{"formula": "SrSO4 (celestine, natural gem mineral)", "source": "measured", "birefringence": 0.01}
{"formula": "Cu5(SiO3)4(OH)2 (at 589 nm, shattuckite)", "source": "measured", "birefringence": 0.06}
{"formula": "SnO2 (at 589 nm, cassiterite)", "source": "measured", "birefringence": 0.096}
{"formula": "DyFeO3 (Pnma, at 633 nm, orthorhombic perovskite)", "source": "measured", "birefringence": 0.034}